Measured properties

compound & method & Vickers hardness [kgf/mm²] \\
\hline
TiN (film, highest value, cylindrical magnetron sputtered) & experiment & 2780 \\